Table 2. Gap of some solids
Material	E_g (eV)
BTON (BaTaO2N)	1.8
cerium(III) nitride	0
aluminum nitride (AlN)	6.2
tricalcium dinitride	1.55